The accepted value for the bandgap of Bi2O2(BO2(OH)) is 2.85 eV. $E_g$(Bi12GeO20) = 3.25 eV.